Experimental results

Ni10P3Sn (T1, Ni10P3Sn type) | experimental | unit cell c = 9.619 Å
PdSn2 (Ce type) | experimental | unit cell a = 6.48 Å, c = 12.15 Å
Na2WO4 (Fd-3m, spinel, 298 K) | experimental | unit cell a = 9.13 Å
Tl2AgBi(NO2)6 (J2_1 or related structure) | experimental | unit cell a = 11.06 Å
Ga3Gd5 (I4/mcm, Cr5B3 type) | experimental | unit cell a = 7.726 Å, c = 14.17 Å
Cd2Nb2O6S (cubic) | experimental | unit cell a = 10.674 Å
Mg (P63/mmc, powder, hcp, minority phase in hydrogen-cycled Mg-Ni-Cu-Y alloy) | experimental | unit cell a = 3.212 Å, c = 5.213 Å
In2O3 (Ia-3, cubic bixbyite, melt-grown) | experimental | unit cell a = 10.121 Å